{"formula": "Ta (polycrystal, annealed)", "source": "experimental", "density [g/cm³]": 16.6}
{"formula": "Sm6NiGe2S14 (hexagonal, X-ray density from lattice parameters)", "source": "experimental", "density [g/cm³]": 5.233}
{"formula": "Sm3B3N6 (rhombohedral, X-ray density)", "source": "experimental", "density [g/cm³]": 6.65}
{"formula": "Li3Bi (Fm-3m)", "source": "experimental", "density [g/cm³]": 5.06}
{"formula": "Zn3BPO7 (α, orthorhombic, calculated from X-ray cell)", "source": "experimental", "density [g/cm³]": 4.42}
{"formula": "ZnO (hexagonal, class 6mm)", "source": "experimental", "density [g/cm³]": 5.68}
{"formula": "CuInGeS4 (tetragonal, calculated from X-ray cell)", "source": "experimental", "density [g/cm³]": 4.0777}
{"formula": "Bi0.95Yb0.05FeO3 (ceramic, rhombohedral perovskite, X-ray density, nominal composition)", "source": "experimental", "density [g/cm³]": 8.34}
{"formula": "OsAs2 (omeiite)", "source": "experimental", "density [g/cm³]": 11.21}
{"formula": "Ca2B5SiO9(OH)5 (howlite)", "source": "experimental", "density [g/cm³]": 2.58}
{"formula": "NaH3(SeO3)2 (P21/c, X-ray density, 298 K)", "source": "experimental", "density [g/cm³]": 3.18}
{"formula": "AgCl (chlorargyrite)", "source": "experimental", "density [g/cm³]": 5.556}